Q: What density has been measured for Sn (α (gray), 293 K)?
A: 5.77 g/cm³.

Task: give the experimental result for Na3AlF6 (Fm-3m, cubic, 833 K).
Answer: density 2.77 g/cm³

Task: give the experimental result for K (293 K).
Answer: density 0.856 g/cm³

Task: give the experimental result for SiO2 (α-tridymite, monoclinic).
Answer: density 2.27 g/cm³